Measured properties

## AlN (P63mc, wurtzite, 300 K)
Measured results
unit cell: c = 4.978 Å

## PdPu (FeB type)
Measured results
unit cell: a = 7.036 Å, b = 4.55 Å, c = 5.663 Å

## PbCa3Zn4(SiO4)4 (esperite)
Measured results
unit cell: a = 17.628 Å, b = 8.27 Å, c = 30.52 Å

## BaHg(PO3)4
Measured results
unit cell: a = 15.05 Å, b = 9.236 Å, c = 7.239 Å

## (Yb0.6Sm0.4)3Ba5Cu8O18
Measured results
unit cell: a = 3.891 Å, b = 3.829 Å, c = 31.209 Å

## Fe (Fm-3m, fcc, high-temperature allotrope)
Measured results
unit cell: a = 3.65 Å

## C60 (fcc three-dimensional polymer, high-pressure high-temperature polymerized, quenched)
Measured results
unit cell: a = 12.27 Å

## CoAsS (P213, cobaltite)
Measured results
unit cell: a = 5.57 Å

## KCl (Fm-3m, NaCl type)
Measured results
unit cell: a = 6.3 Å

## CsVO3
Measured results
unit cell: a = 5.393 Å, b = 12.249 Å, c = 5.786 Å

## PdBiTe (cobaltite type)
Measured results
unit cell: a = 6.656 Å

## Ag2CdGeS4 (orthorhombic, Pmn2_1)
Measured results
unit cell: a = 8.044 Å

## NaCdIn2(PO4)3 (monoclinic)
Measured results
unit cell: b = 12.966 Å

## ThOs2 (Fd-3m, MgCu2 type)
Measured results
unit cell: a = 7.704 Å

## CuGaS2 (I-42d, chalcopyrite)
Measured results
unit cell: a = 5.349 Å, c = 10.47 Å

## Pb(Zn0.0667Nb0.1333Zr0.4Ti0.4)O3 (ceramic, tetragonal perovskite, doped with 0.5 wt% CoCO3)
Measured results
unit cell: a = 4.009 Å, c = 4.051 Å

## Pb3Zn3TeO6(PO4)2 (P321, trigonal)
Measured results
unit cell: a = 8.383 Å, c = 5.193 Å

## Ca4La6(SiO4)6F2 (apatite)
Measured results
unit cell: a = 9.64 Å, c = 7.13 Å

## EuFCl (P4/nmm, PbFCl type)
Measured results
unit cell: c = 6.984 Å

## Ba88Cu88O175Br2 (Im-3m)
Measured results
unit cell: a = 18.3 Å

## CaMgSiO4 (monticellite, olivine type)
Measured results
unit cell: a = 4.827 Å, b = 11.084 Å, c = 6.376 Å

## CaZrO3 (perovskite, cubic or pseudocubic cell)
Measured results
unit cell: a = 4 Å

## AuSn (P63/mmc, NiAs type)
Measured results
unit cell: a = 4.32 Å, c = 5.53 Å

## Ag2BaSnS4 (orthorhombic)
Measured results
unit cell: c = 8.136 Å

## AgGaSnSe4 (tetragonal)
Measured results
unit cell: a = 5.853 Å

## CuAl11O17 (beta alumina, ideal formula; beta alumina normally has excess cation)
Measured results
unit cell: a = 5.616 Å, c = 22.43 Å

## TiSi2 (ZrSi2 type)
Measured results
unit cell: a = 3.62 Å, b = 13.76 Å, c = 3.65 Å

## TiSi (orthorhombic)
Measured results
unit cell: a = 3.61 Å, b = 4.96 Å

## Pd3Pb2 (plumbopalladinite)
Measured results
unit cell: a = 4.47 Å, c = 5.719 Å

## Na0.325Ca0.675Al1.675Si2.325O8 (plagioclase, triclinic, synthesized 30 C below solidus)
Measured results
unit cell: a = 8.174 Å, b = 12.869 Å, c = 7.095 Å

## AgGaGeS4 (orthorhombic)
Measured results
unit cell: b = 22.93 Å

## CaFe3AlO7 (PS2 polysome, triclinic)
Measured results
unit cell: a = 10.406 Å, b = 11.805 Å, c = 10.593 Å